Experimental results

[experimental] GaPO4 (tetragonal): unit cell = a = 4.92 Å, c = 6.87 Å